Laboratory data

| formula | refractive index, measured |
|---|---|
| NaAl(SO4)2(H2O)6 (at 589 nm, tamarugite, Tierra Amarilla sample, greatest principal value) | 1.504 |
| Ca3ZrSi2O9 (P21/c, at 589 nm, baghdadite, middle principal value) | 1.658 |
| NiSO4(H2O)7 (P212121, at 589 nm, morenosite, greatest principal value) | 1.492 |
| ZnWO4 (at 633 nm) | 2.19 |
| SiO2 (amorphous, glassy) | 1.45 |
| PbTe (at 488 nm, 298 K) | 1.2 |
| VOSO4(H2O)5 (P21/c, at 589 nm, minasragrite, middle principal value) | 1.536 |
| CaTe(CO3)O2 (at 589 nm, mroseite, least principal value) | 1.79 |
| FeCO3 (siderite, orientation-averaged, visible, relative to air) | 1.77 |
| (Pt(NH3)4)(Pt(NO2)4) (middle principal value) | 1.71 |
| MgH2 (at 589 nm, greatest principal value) | 1.96 |
| Na3.06K0.97Mg0.38Ca0.05Sr0.03Ba0.02Al5.15Si30.86O72(H2O)17.25 (at 589 nm, ferrierite, natural sample, analysed composition, least principal value) | 1.473 |
| BeAl2O4 (at 800 nm, alexandrite, Cr3+-doped laser crystal, along a) | 1.7381 |
| CaCO3 (R-3c, at 1396 nm, calcite, along c) | 1.4779 |
| Fe (at 540 nm, 298 K) | 2.65 |
| CaSiO3 (powder) | 1.63 |
| BN (amorphous) | 1.7 |
| ZrSiO4 (at 589 nm, zircon, high-type zircon, greatest principal value) | 1.984 |
| K2La(NO3)5(H2O)2 (at 400.5 nm, least principal value) | 1.5201 |
| Mg2(CO3)(OH)2(H2O)3 (C2/m, at 589 nm, artinite, greatest principal value) | 1.556 |
| TiO2 (P42/mnm, film, rutile, predominantly rutile, reactively evaporated from TiO at 450 C) | 2.63 |
| Cs2GeCl6 (at 589 nm) | 1.68 |
| Al2O3 (R-3c, at 1014 nm, sapphire, in the basal plane, 293 K) | 1.7555 |
| CaFe0.7Mg0.3(SiO3)2 (at 589 nm, ferrosalite (monoclinic pyroxene), least principal value) | 1.713 |